Mo0.657W0.343 (50 wt% W, as cast, 298 K) was studied experimentally, and its Vickers hardness equals 232 kgf/mm².

Al3Sc (Pm-3m, L12) was studied experimentally, and its Vickers hardness equals 255 kgf/mm².

As measured, CuFe2S3 (cubanite) is found to have a Vickers hardness of 213 kgf/mm².

Nb0.324Ni0.191Al0.485 (P63/mmc, polycrystal, MgZn2-type Laves, grains in two-phase alloy) was studied experimentally, and its Vickers hardness equals 1152 kgf/mm².

Pd (Fm-3m, fcc) was studied experimentally, and its Vickers hardness equals 40 kgf/mm².

As measured, NaF (Fm-3m, NaCl type) is found to have a Vickers hardness of 64 kgf/mm².

As measured, Ni4B3 (film, boride layer grown by boriding the metal) is found to have a Vickers hardness of 1600 kgf/mm².

As measured, VB2 (hexagonal) is found to have a Vickers hardness of 2120 kgf/mm².

As measured, Co77.5Si12.5B10 (amorphous) is found to have a Vickers hardness of 1120 kgf/mm².

As measured, Yb (fcc, 298 K) is found to have a Vickers hardness of 21 kgf/mm².

As measured, Au (Fm-3m, fcc, annealed, 298 K) is found to have a Vickers hardness of 26 kgf/mm².

As measured, Zr (annealed) is found to have a Vickers hardness of 180 kgf/mm².